Laboratory data

## Be (commercial-purity grade S-200F)
Measured results
linear thermal expansion coefficient: 11.4 10⁻⁶/K

## NaH3(SeO3)2 (mean over range starting at the 194 K transition, along principal axis 3 in (010) plane, 193 to 243 K)
Measured results
linear thermal expansion coefficient: 29 10⁻⁶/K

## TiB2 (along a, 300 to 1000 K)
Measured results
linear thermal expansion coefficient: 6.63 10⁻⁶/K

## Ce (673 K)
Measured results
linear thermal expansion coefficient: 6.7 10⁻⁶/K

## GaAs (1000 K)
Measured results
linear thermal expansion coefficient: 7.3 10⁻⁶/K

## LaGaO3 (average)
Measured results
linear thermal expansion coefficient: 8.8 10⁻⁶/K

## Gd2O3 (ceramic, melt-solidified, 18.4% porosity, 293 to 1073 K)
Measured results
linear thermal expansion coefficient: 8.4 10⁻⁶/K

## Al (298 K)
Measured results
linear thermal expansion coefficient: 21.6 10⁻⁶/K

## Gd8.67(SiO4)6O (P63/m, oxyapatite, 1473 K)
Measured results
linear thermal expansion coefficient: 8.53 10⁻⁶/K

## ZrN
Measured results
linear thermal expansion coefficient: 7.2 10⁻⁶/K

## SiO2 (in the basal plane, 293 K)
Measured results
linear thermal expansion coefficient: 13.1 10⁻⁶/K

## ZnS (cubic)
Measured results
linear thermal expansion coefficient: 6.9 10⁻⁶/K

## NaCl (halite, 273 to 373 K)
Measured results
linear thermal expansion coefficient: 40 10⁻⁶/K

## WSi2 (ceramic, mean up to 500 C)
Measured results
linear thermal expansion coefficient: 7.8 10⁻⁶/K

## ZrSiO4 (ceramic, zircon, 298 to 373 K)
Measured results
linear thermal expansion coefficient: 5 10⁻⁶/K

## Al2O3 (along c, 273 to 1400 K)
Measured results
linear thermal expansion coefficient: 8.84 10⁻⁶/K

## La0.6Sr0.4Co0.2Fe0.8O3 (perovskite, 373 to 973 K)
Measured results
linear thermal expansion coefficient: 14.9 10⁻⁶/K

## Ca (Fm-3m, fcc, provisional value, 500 K)
Measured results
linear thermal expansion coefficient: 24 10⁻⁶/K

## (NH4)2Cd2(SO4)3 (cubic phase above the Curie point)
Measured results
linear thermal expansion coefficient: 11.4 10⁻⁶/K

## Cr0.495V0.505 (well-annealed alloy, 50 wt% Cr, provisional values, 500 K)
Measured results
linear thermal expansion coefficient: 9.6 10⁻⁶/K

## SiC (ceramic)
Measured results
linear thermal expansion coefficient: 3.81 10⁻⁶/K

## LiBr (Fm-3m, NaCl structure, 100 K)
Measured results
linear thermal expansion coefficient: 29.7 10⁻⁶/K

## Ce
Measured results
linear thermal expansion coefficient: 6 10⁻⁶/K

## GeO2 (amorphous)
Measured results
linear thermal expansion coefficient: 7.7 10⁻⁶/K

## TlBr0.42I0.58 (CsCl type)
Measured results
linear thermal expansion coefficient: 60 10⁻⁶/K

## Co (α, 293 K)
Measured results
linear thermal expansion coefficient: 13.7 10⁻⁶/K

## Tc (P63/mmc, hcp, along c, 150 to 298 K)
Measured results
linear thermal expansion coefficient: 7.06 10⁻⁶/K

## ThSiO4 (α, tetragonal, along a, 1173 K)
Measured results
linear thermal expansion coefficient: 4.7 10⁻⁶/K

## Al2O3 (ceramic, 99.5% Al2O3, 298 to 573 K)
Measured results
linear thermal expansion coefficient: 6.8 10⁻⁶/K

## Al (mean, 99.99% Al, 293 to 373 K)
Measured results
linear thermal expansion coefficient: 23.86 10⁻⁶/K

## ZrW2O8 (α (cubic), below 423 K)
Measured results
linear thermal expansion coefficient: -8.7 10⁻⁶/K

## Sn (α, 100 K)
Measured results
linear thermal expansion coefficient: 3.48 10⁻⁶/K